Laboratory data

composition, source, density [g/cm³]
Pr (293 K), experimental, 6.761
"B (crystalline, 293 K)", experimental, 2.34
Ba(Ce0.5Nb0.5)O3 (perovskite-type), experimental, 6.333
Fe85P15 (amorphous), experimental, 7.25
AlCl3 (288 to 298 K), experimental, 2.44
Co (cast), experimental, 8.7
"Fe (Im-3m, bcc, 298 K)", experimental, 7.875
"C (graphite, theoretical (fully dense))", experimental, 2.26
"Ir (cubic, 293 K)", experimental, 22.562
"BN (ceramic, true density, 98% pure)", experimental, 2.25
KMnF3 (perovskite), experimental, 3.38
NaFe3(PO4)2(OH)4(H2O)2 (cyrilovite), experimental, 3.081